compound & method & melting point [°C] \\
\hline
GeO2 & experiment & 1086 \\
YbEr2S4 (orthorhombic) & experiment & 2013 \\
NbCl5 & experiment & 203.4 \\
Al2O3 (sapphire, lightly Ti-doped (Ti:sapphire)) & experiment & 2050 \\
UO2 (Fm-3m, fluorite) & experiment & 2875 \\
Ga (R-3m, trigonal R-3m, metastable form) & experiment & -19.4 \\
Na5Hg2 (melts with decomposition) & experiment & 66 \\
SiO2 (α-tridymite (high-temperature)) & experiment & 1670 \\
HfC & experiment & 3800 \\
MgSiO3 (enstatite (including clinoenstatite and protoenstatite), incongruent, to forsterite plus liquid) & experiment & 1557 \\
PI3 & experiment & 61.2 \\
CS2 & experiment & -108.6 \\
GaP (F-43m, sphalerite, under 35 atm vapor pressure) & experiment & 1467 \\
TcO3F & experiment & 18 \\
HgI2 & experiment & 256 \\
Ni2Si (approximate value) & experiment & 1250 \\